When (Mg0.92Fe0.075)2SiO4 (olivine, Hill average of single-crystal constants, 298 K) is measured, the Poisson's ratio is 0.242.

When Ta (isotropic) is measured, the Poisson's ratio is 0.342.

Researchers measured Cu (annealed, 293 K) and found that its Poisson's ratio is 0.344.

Researchers measured SiC and found that its Poisson's ratio is 0.168.